For Cd2GeO4, Eg = 3.15 eV. The valence and conduction bands of MgGeP2 are separated by 2.0 eV.